formula, source, unit cell
"Au2Mn (I4/mmm, tetragonal)", experimental, "a = 3.369 Å, c = 8.756 Å"
"PbO (β (yellow, massicot))", experimental, a = 5.876 Å
AmI3 (PuBr3 type), experimental, "a = 14 Å, b = 4.31 Å, c = 9.9 Å"
"NaFe3(SO4)2(OH)6 (natrojarosite, synthetic)", experimental, a = 7.312 Å
Ce(Co0.167Rh0.833)2, experimental, a = 7.491 Å
Cu2(OH)3Cl (II alpha), experimental, "a = 5.65 Å, b = 6.11 Å, c = 5.73 Å"
"AgAsS2 (smithite, synthetic)", experimental, "a = 17.2 Å, b = 7.76 Å, c = 15.16 Å"
Te(OH)6(Rb3P3O9)(H2O), experimental, "a = 15.56 Å, b = 8.376 Å, c = 13.705 Å"
U3O8 (α'), experimental, "a = 4.14 Å, b = 11.82 Å, c = 6.82 Å"
"ZnO (P63mc, film, wurtzite, spray pyrolysis on glass, 0.2 M precursor, 158 nm thick, 298 K)", experimental, c = 5.21 Å
"Pb0.5U0.5F3 (DO6, small cell, a smaller by sqrt(3))", experimental, "a = 4.19 Å, c = 7.35 Å"
Gd3(BO3)2F3 (powder), experimental, "a = 12.484 Å, b = 6.214 Å, c = 8.347 Å"